{"formula": "Al5Sb3O14(OH)2 (C2/m, bahianite, X-ray density)", "source": "lab-measured", "density [g/cm³]": 5.26}
{"formula": "ZrC0.965 (ceramic, theoretical density, fully dense)", "source": "lab-measured", "density [g/cm³]": 6.6}
{"formula": "Nd2S3 (cubic, theoretical density)", "source": "lab-measured", "density [g/cm³]": 5.34}
{"formula": "FeO(OH) (goethite (α), given as specific gravity)", "source": "lab-measured", "density [g/cm³]": 4.37}
{"formula": "Au0.809Ag0.052Cu0.139 (22 karat alloy, converted from wt%)", "source": "lab-measured", "density [g/cm³]": 17.8}
{"formula": "KIn2F7 (P21/m)", "source": "lab-measured", "density [g/cm³]": 4.58}
{"formula": "Pd3HgTe3 (temagamite, specific gravity)", "source": "lab-measured", "density [g/cm³]": 9.5}
{"formula": "TiB (ceramic, nanostructured, hot-pressed)", "source": "lab-measured", "density [g/cm³]": 4.5}
{"formula": "NaCl (NaCl type)", "source": "lab-measured", "density [g/cm³]": 2.16}
{"formula": "U6Mn (tetragonal)", "source": "lab-measured", "density [g/cm³]": 17.8}
{"formula": "Bi2Te3 (rhombohedral)", "source": "lab-measured", "density [g/cm³]": 7.85}
{"formula": "Ba3Co2Fe24O41 (Z-type hexaferrite)", "source": "lab-measured", "density [g/cm³]": 5.35}
{"formula": "Sn (listed as specific gravity)", "source": "lab-measured", "density [g/cm³]": 7.3}
{"formula": "NaF (Fm-3m, villiaumite, calculated from X-ray cell)", "source": "lab-measured", "density [g/cm³]": 2.81}
{"formula": "Ba(Sm0.5Nb0.5)O3 (perovskite-type)", "source": "lab-measured", "density [g/cm³]": 6.596}
{"formula": "SiC (ceramic, hot-isostatic-pressed, >99.5% SiC, zero porosity)", "source": "lab-measured", "density [g/cm³]": 3.21}
{"formula": "AgGaSe2 (I-42d, tetragonal)", "source": "lab-measured", "density [g/cm³]": 5.741}
{"formula": "Na3(SO4)(NO3)(H2O) (darapskite, monoclinic)", "source": "lab-measured", "density [g/cm³]": 2.2}
{"formula": "Pd2Si (hexagonal)", "source": "lab-measured", "density [g/cm³]": 9.46}
{"formula": "WS2 (hexagonal)", "source": "lab-measured", "density [g/cm³]": 7.5}
{"formula": "SrC2 (I4/mmm, tetragonal, CaC2 type)", "source": "lab-measured", "density [g/cm³]": 3.26}
{"formula": "RbH (Fm-3m, rock-salt)", "source": "lab-measured", "density [g/cm³]": 2.59}
{"formula": "Na (Im-3m, bcc, 323 K)", "source": "lab-measured", "density [g/cm³]": 0.962}
{"formula": "S (85 K)", "source": "lab-measured", "density [g/cm³]": 2.0989}
{"formula": "V (75 K)", "source": "lab-measured", "density [g/cm³]": 6.031}
{"formula": "PbO (yellow)", "source": "lab-measured", "density [g/cm³]": 9.66}
{"formula": "CaTh(PO4)2 (brabantite)", "source": "lab-measured", "density [g/cm³]": 5.28}
{"formula": "UCo (I213, body-centered cubic)", "source": "lab-measured", "density [g/cm³]": 15.37}
{"formula": "Gd (Im-3m, β, bcc, high-temperature phase)", "source": "lab-measured", "density [g/cm³]": 7.8}
{"formula": "CuO (film, anodic passive film on the metal)", "source": "lab-measured", "density [g/cm³]": 6}
{"formula": "Sr3ZnNb2O9 (P-3m1, 1:2 ordered hexagonal perovskite, theoretical density from lattice parameters)", "source": "lab-measured", "density [g/cm³]": 5.667}
{"formula": "Ca2B6O11(H2O)13 (inyoite, monoclinic, specific gravity of mineral)", "source": "lab-measured", "density [g/cm³]": 1.88}